Researchers measured GdCo2.2Ga0.8 (CeNi3 type) and found that its unit cell is a = 5.145 Å, c = 16.388 Å.
When B (R-3m, β-rhombohedral (R105), 298 K) is measured, the unit cell is a = 10.96 Å, c = 23.89 Å.
Researchers measured PrCrO3 (GdFeO3 type) and found that its unit cell is a = 5.44 Å.
When SmFeAsO (P4/nmm, polycrystal, LaOFeAs structure) is measured, the unit cell is a = 3.933 Å, c = 8.495 Å.
When K2CrO4 (tarapacaite) is measured, the unit cell is a = 5.93 Å, b = 10.42 Å, c = 7.63 Å.
Researchers measured RbBr (Fm-3m, NaCl structure) and found that its unit cell is a = 6.868 Å.
Researchers measured LiZnSO4F (orthorhombic) and found that its unit cell is a = 7.404 Å, b = 6.33 Å, c = 7.42 Å.
When Ba2CdS3 (orthorhombic) is measured, the unit cell is a = 8.915 Å, b = 4.336 Å, c = 17.244 Å.
Researchers measured Ni3N (hexagonal, hcp nickel subcell) and found that its unit cell is a = 2.668 Å, c = 4.312 Å.
Researchers measured ZnIn2Se4 (tetragonal) and found that its unit cell is c = 11.448 Å.
Researchers measured CoAsS (cobaltite, pseudocubic cell, 298 K) and found that its unit cell is a = 5.572 Å.
When TiN1.16 (Fm-3m, rock salt) is measured, the unit cell is a = 4.213 Å.
Researchers measured Pt3Sn (cP4) and found that its unit cell is a = 3.99 Å.
When Ti0.5W0.5 (Im-3m, bcc) is measured, the unit cell is a = 3.184 Å.
When Si (Si24 (orthorhombic)) is measured, the unit cell is a = 3.82 Å, c = 12.63 Å.
Researchers measured BiRe2O6 (298 K) and found that its unit cell is a = 16.118 Å, b = 4.923 Å, c = 5.528 Å.